Measured properties

- TiO2 (brookite): density (experimental) 4.14 g/cm³
- CsAuCl4 (C2/c, monoclinic): density (experimental) 4.118 g/cm³